Laboratory data

- K2SO4 (at 486 nm, middle principal value): refractive index (measured) 1.4992
- Ca2SiO4 (at 589 nm, γ, least principal value): refractive index (measured) 1.643
- Mg0.5Fe0.5SiO3 (at 589 nm, clinohypersthene, middle principal value): refractive index (measured) 1.715
- Si (at 2000 nm): refractive index (measured) 3.4526
- BaF2(HF) (at 589 nm, middle principal value): refractive index (measured) 1.467
- BaF2 (at 9724 nm, 298 K): refractive index (measured) 1.4051
- KCdF3 (at 589 nm): refractive index (measured) 1.46
- Yb2O3 (at 643.8 nm, 298 K): refractive index (measured) 1.94
- ZnSO4(H2O)7 (at 589 nm, goslarite, least principal value): refractive index (measured) 1.457
- Ca2UO2(CO3)3(H2O)11 (Aea2, at 589 nm, liebigite, middle principal value): refractive index (measured) 1.502
- (NH4)2Cu(SO4)2(H2O)6 (monoclinic, red light, middle principal value): refractive index (measured) 1.494
- KGd(WO4)2 (at 800 nm): refractive index (measured) 2.02